Reported measurements

According to lab measurements, ZrB2 (hexagonal, 293 to 1273 K) has a linear thermal expansion coefficient of 6.9 10⁻⁶/K.

According to lab measurements, Tc (P63/mmc, hcp) has a linear thermal expansion coefficient of 8.06 10⁻⁶/K.

In the laboratory, Al0.9957Mo0.0043 (rapidly quenched foil, 1.5 wt% Mo, 673 K) shows a linear thermal expansion coefficient of 21.29 10⁻⁶/K.

In the laboratory, Ga2O3 (β, along [100], 600 K) shows a linear thermal expansion coefficient of 1.24 10⁻⁶/K.